Experiments find that Ta (300 K) has a thermal conductivity of 58 W/(m K).

Experiments find that SiC (ceramic, dense, fine-grained, typical value, 1273 K) has a thermal conductivity of 45 W/(m K).

Experiments find that Zr2O(PO4)2 (ceramic, β, about 96% dense, 298 K) has a thermal conductivity of 4.01 W/(m K).

Experiments find that Al2O3 (ceramic, 99.7-99.9% pure, density 3.89-3.96 g/cm3, 298 K) has a thermal conductivity of 30.4 W/(m K).

Experiments find that Cu (Fm-3m, fcc, commercial purity (Cu-ETP, -FRHC, -OF), 298 K) has a thermal conductivity of 394 W/(m K).

Experiment gives Cr2N (zero porosity, 293 K) a thermal conductivity of 21.7 W/(m K).

Experiment gives Mo (from heat flux at 100 K/cm gradient) a thermal conductivity of 138 W/(m K).

Experiments find that Al (99.75% pure, 273 K) has a thermal conductivity of 229.11 W/(m K).

Experiments find that Yb2Zr2O7 (ceramic, fluorite, corrected to full density, 473 K) has a thermal conductivity of 1.76 W/(m K).

Experiment gives Tb3Ga5O12 (Ia-3d, garnet, 300 K) a thermal conductivity of 4.5 W/(m K).

Experiments find that U (α, 293 K) has a thermal conductivity of 29.3 W/(m K).

Experiments find that TiC has a thermal conductivity of 25.1 W/(m K).